- Pa (sublimation enthalpy at 298 K, 298 K): cohesive energy (measured) 563 kJ/mol